Values from experiment

Q: What density has been measured for Na2In2GeS6 (monoclinic, from X-ray cell)?
A: 3.256 g/cm³.

Task: give the experimental result for NaCrSi2O6 (C2/c, kosmochlor (pyroxene)).
Answer: density 3.603 g/cm³

Q: What density has been measured for NaNH4SeO4(H2O)2 (293 K)?
A: 2.025 g/cm³.

Task: give the experimental result for BaNi0.5Re0.5O3 (perovskite, from unit-cell volume).
Answer: density 7.865 g/cm³